Reported measurements

Experiment gives Ag (fcc, 298 K) a heat capacity of 25.3 J/(mol K). Experiment gives Y a heat capacity of 27.11 J/(mol K). Experiments find that K (273 K) has a heat capacity of 28.3 J/(mol K). Experiments find that Ca3Al2(SiO4)3 (grossular garnet, 300 K) has a heat capacity of 332 J/(mol K). Experiment gives Ca (mean over range, 273 to 373 K) a heat capacity of 25.2 J/(mol K). Experiments find that Cd has a heat capacity of 26.8 J/(mol K). Experiments find that SiC (ceramic, engineering ceramic, density 3100 kg/m3, 298 K) has a heat capacity of 26.8 J/(mol K). Experiment gives TaC (Fm-3m, B1, 298 K) a heat capacity of 36.8 J/(mol K). Experiment gives Al2O3 (Fd-3m, γ, 298 K) a heat capacity of 82.7 J/(mol K). Experiments find that B (crystalline, mean over range, 273 to 373 K) has a heat capacity of 11.39 J/(mol K). Experiments find that Th (mean over temperature range, 273 to 373 K) has a heat capacity of 27.8 J/(mol K). Experiments find that MnSe (298 K) has a heat capacity of 51 J/(mol K). Experiment gives AgI (F-43m, zincblende, 300 K) a heat capacity of 54.4 J/(mol K). Experiment gives V (bcc, mean over range, 293 to 373 K) a heat capacity of 25.6 J/(mol K). Experiment gives Ca3MgSi2O8 (merwinite, 296.43 K) a heat capacity of 251.6 J/(mol K). Experiment gives Fe3O4 (298 K) a heat capacity of 147.23 J/(mol K).